YbS is known to have a band gap of 1.0 eV.

How wide is the band gap in ZnYb2S4? It's 2.5 eV.

CdYb2S4 has a band gap of approximately 2.5 eV.

YP (Eg = 1.0 eV) is a semiconductor.